Laboratory data

CaF2(Al2O3)5 (powder, hexagonal) by measurement -> unit cell a = 5.529 Å, c = 21.79 Å
V3Ni2 (dodecagonal quasicrystal, period along the twelvefold axis) by measurement -> unit cell c = 4.5 Å
Ir3Si5 (monoclinic) by measurement -> unit cell a = 6.406 Å, b = 14.162 Å, c = 11.553 Å
B (P42/nnm, α-tetragonal, possibly impurity-stabilised) by measurement -> unit cell a = 8.75 Å, c = 5.06 Å
Mn3Ga2Ge3O12 (Ia-3d, garnet) by measurement -> unit cell a = 12.043 Å
RhF4 (orthorhombic) by measurement -> unit cell a = 9.71 Å, b = 9.05 Å, c = 5.63 Å
BaAl2Si3O10(H2O)4 (P-421m, edingtonite, tetragonal, natural mineral, Old Kilpatrick, minor Ca, Na, K) by measurement -> unit cell a = 9.584 Å, c = 6.524 Å
PbYb0.5Ta0.5O3 (perovskite, monoclinic perovskite subcell, 298 K) by measurement -> unit cell a = 4.154 Å, b = 4.108 Å
BaLu0.5Nb0.5O3 (perovskite, cubic or pseudocubic cell) by measurement -> unit cell a = 4.187 Å
Mn0.783Ga0.217 (fct, quenched from 850 °C, 298 K) by measurement -> unit cell a = 3.76 Å, c = 3.7 Å
Ti2GeC (H-phase, hexagonal) by measurement -> unit cell a = 3.079 Å, c = 12.93 Å
Co2P (anti-PbCl2 type, P-rich limit) by measurement -> unit cell a = 5.634 Å, b = 3.505 Å, c = 6.601 Å